Experimental results

When KNbO3 (at 1064 nm, d15) is measured, the second-harmonic coefficient is 12 pm/V.
Researchers measured RbTiOPO4 (d31) and found that its second-harmonic coefficient is 2 pm/V.
When K3Li2Nb5O15 (at 1064.2 nm, d31, measured relative to quartz d11) is measured, the second-harmonic coefficient is 5.8 pm/V.
When K0.8Na0.2Ba2Nb5O15 (at 1064.2 nm, tetragonal, d31) is measured, the second-harmonic coefficient is 13 pm/V.
When NH4H2PO4 (tetragonal, d36) is measured, the second-harmonic coefficient is 0.47 pm/V.
When GaP (point group -43m, chi(2) xyz element, chi = 2d) is measured, the second-harmonic coefficient is 70 pm/V.
Researchers measured KH2PO4 (d14) and found that its second-harmonic coefficient is 0.5 pm/V.
Researchers measured GaAs (d36) and found that its second-harmonic coefficient is 90 pm/V.
Researchers measured BaGa4Se7 (d11) and found that its second-harmonic coefficient is 24 pm/V.
When BaTiO3 (at 1064.2 nm, tetragonal, d31) is measured, the second-harmonic coefficient is 18 pm/V.
When Sr0.5Ba0.5Nb2O6 (at 1064.2 nm, tetragonal, d15) is measured, the second-harmonic coefficient is 6.8 pm/V.
Researchers measured LiTaO3 (d33, congruent) and found that its second-harmonic coefficient is -14 pm/V.
When KNbO3 (at 1064 nm, orthorhombic, d33) is measured, the second-harmonic coefficient is 20 pm/V.
Researchers measured Nd0.2Y0.8Al3(BO3)4 (at 1320 nm, trigonal, d11) and found that its second-harmonic coefficient is 1.4 pm/V.
When KNbO3 (at 1064 nm, d31, relative measurement) is measured, the second-harmonic coefficient is 8.9 pm/V.
When GaN (d33, sign may not be determined) is measured, the second-harmonic coefficient is 5.3 pm/V.